| composition | monoclinic angle β [°], measured |
|---|---|
| CoAl2(SO4)4(H2O)22 (wupatkiite) | 100.3 |
| LiGaSiS4 (monoclinic) | 119.58 |